Al2SiO5 (at 589 nm, andalusite, natural mineral, middle principal value) | experimental | refractive index 1.637
Ag3AsS3 (at 671 nm, proustite, Li line, in the basal plane) | experimental | refractive index 2.979